Laboratory data

Experiments find that AlNi (polycrystal, for In, 1273 to 1623 K) has an activation energy of diffusion of 242.8 kJ/mol.